{"formula": "ZrS2 (along c)", "source": "measured", "unit cell": "c = 5.835 Å"}
{"formula": "YBa2(Cu0.965Co0.035)3O7 (polycrystal, orthorhombic 123, oxygen-annealed, nominal oxygen content 7)", "source": "measured", "unit cell": "a = 3.859 Å, b = 3.878 Å, c = 11.62 Å"}
{"formula": "EuNi0.5Ge1.5 (P6/mmm, AlB2 type)", "source": "measured", "unit cell": "a = 4.184 Å, c = 4.485 Å"}
{"formula": "Ba(Eu0.5Pa0.5)O3 (Fm-3m, (NH4)3FeF6 type ordered perovskite)", "source": "measured", "unit cell": "a = 8.783 Å"}
{"formula": "Pb(Zr0.49Ti0.51)0.94Mn0.021Sb0.016Dy0.010W0.013O3 (P4mm, ceramic, tetragonal perovskite, 298 K)", "source": "measured", "unit cell": "a = 4.036 Å, c = 4.125 Å"}
{"formula": "PbPr2S4 (I-43d, cubic, Th3P4 type)", "source": "measured", "unit cell": "a = 8.675 Å"}
{"formula": "Mn (P4132, β (A13), 1023 K)", "source": "measured", "unit cell": "a = 6.47 Å"}
{"formula": "Ge3Li2CoO8 (ordered spinel)", "source": "measured", "unit cell": "a = 8.204 Å"}
{"formula": "Sc2O3 (Ia-3, bixbyite)", "source": "measured", "unit cell": "a = 9.85 Å"}
{"formula": "Tl2Ca2Ba2Cu3O10 (I4/mmm, pseudo-tetragonal cell)", "source": "measured", "unit cell": "a = 3.9 Å"}
{"formula": "AlPO4 (F-43m, high-cristobalite, high-temperature form)", "source": "measured", "unit cell": "a = 7.21 Å"}
{"formula": "Sr3In(PO4)3 (cubic)", "source": "measured", "unit cell": "a = 9.98 Å"}
{"formula": "KY(WO4)2 (monoclinic)", "source": "measured", "unit cell": "a = 8.05 Å, b = 10.35 Å, c = 7.59 Å"}
{"formula": "OsTe2Cl12 (tetragonal)", "source": "measured", "unit cell": "a = 8.88 Å, b = 8.88 Å, c = 9.84 Å"}
{"formula": "Cd(VO)2(PO4)2 (α)", "source": "measured", "unit cell": "a = 5.187 Å, b = 7.959 Å, c = 17.187 Å"}
{"formula": "BaS (Fm-3m, rocksalt, 298 K)", "source": "measured", "unit cell": "a = 6.37 Å"}